UO2 (Fm-3m, CaF2 type, liquidus temperature) | lab-measured | melting point 2800 °C
TaC | lab-measured | melting point 4000 °C
KAlSi2O6 (leucite) | lab-measured | melting point 1690 °C
LiHg | lab-measured | melting point 590 °C